Laboratory data

InSb (long-wavelength limit, along [100]) was studied experimentally, and its transverse speed of sound equals 2.321 km/s.
As measured, SiO2 (α-quartz, Y-cut plate, pure shear thickness mode, piezoelectrically stiffened, along y) is found to have a transverse speed of sound of 3.916 km/s.
As measured, Mg0.85Fe0.15SiO3 (orthopyroxene, displacement along [1-10], along [110]) is found to have a transverse speed of sound of 4.27 km/s.
As measured, Ni (polycrystal, 293 K) is found to have a transverse speed of sound of 2.96 km/s.
As measured, Hg2Cl2 (tetragonal, isotropic Hill average from single-crystal constants, 298 K) is found to have a transverse speed of sound of 0.978 km/s.
As measured, Si is found to have a transverse speed of sound of 5.34 km/s.
LiNbO3 (163° Y-cut shear-wave transducer plate, along 163° Y-cut normal) was studied experimentally, and its transverse speed of sound equals 4.44 km/s.
Fe (soft iron) was studied experimentally, and its transverse speed of sound equals 3.22 km/s.
Mg1.86Fe0.14SiO4 (olivine, displacement along [1-10], along [110]) was studied experimentally, and its transverse speed of sound equals 5.203 km/s.
As measured, Be (along c, 293 K) is found to have a transverse speed of sound of 9.32 km/s.
Ni80P20 (amorphous) was studied experimentally, and its transverse speed of sound equals 2.13 km/s.
H2O (ice, along c, 268 K) was studied experimentally, and its transverse speed of sound equals 1.84 km/s.
As measured, BaF2 (along [100], 298 K) is found to have a transverse speed of sound of 2.2 km/s.
As measured, ZnS (sphalerite, mean value for mineral) is found to have a transverse speed of sound of 2.56 km/s.
Mg (polycrystal, drawn and annealed) was studied experimentally, and its transverse speed of sound equals 3.05 km/s.
SiO2 (quartz, slow transverse mode T2, along 45 deg to x and y axes, 298 K) was studied experimentally, and its transverse speed of sound equals 3.57 km/s.